Experiment gives Cr2Ge2Te6 (film, approximate, 18-36 nm thick MBE films, in 50 mT) a Curie temperature of 80 K. Experiment gives YFe3 (R-3m, PuNi3 type) a Curie temperature of 545 K. Experiment gives MnAs (P63/mmc, NiAs type) a Curie temperature of 313 K. Experiments find that Fe has a Curie temperature of 1060 K. Experiment gives MnBi (hexagonal) a Curie temperature of 633 K. Experiments find that La(Fe0.88Si0.12)13 (Fm-3c, NaZn13 type, first-order transition) has a Curie temperature of 195 K. Experiment gives Fe0.902S a Curie temperature of 530 K. Experiments find that Mn5Ge3 (hexagonal) has a Curie temperature of 296 K. Experiment gives La0.60Ba0.40Fe0.02Mn0.98O3 (perovskite, at 0.05 T) a Curie temperature of 316 K. Experiment gives GdFe4P12 (Im-3, filled skutterudite) a Curie temperature of 23 K. Experiments find that Y2.5La0.5Fe5O12 has a Curie temperature of 558 K. Experiments find that La0.7Sr0.3MnO3 (perovskite) has a Curie temperature of 350 K. Experiment gives DyZn (Pm-3m, CsCl type) a Curie temperature of 144 K. Experiment gives FeCr2S4 a Curie temperature of 195 K. Experiment gives Ga0.93Mn0.07As (film, as-grown, tensile strained epilayer on (Ga,In)As) a Curie temperature of 56 K. Experiments find that Np2C3 has a Curie temperature of 109 K. Experiment gives Y2.75Bi0.25Fe4AlO12 a Curie temperature of 430 K. Experiment gives Co21Sn2B6 a Curie temperature of 425 K. Experiments find that Eu3Fe5O12 has a Curie temperature of 566 K. Experiments find that Sr2FeMoO6 (powder, tetragonal double perovskite) has a Curie temperature of 425 K. Experiments find that LaMn0.5Ni0.5O3 has a Curie temperature of 275 K. Experiments find that Gd0.9Y0.1Fe2 (approximate) has a Curie temperature of 775 K. Experiment gives HoFe10V2 a Curie temperature of 525 K. Experiments find that SrFe12O19 (powder, magnetoplumbite) has a Curie temperature of 735 K.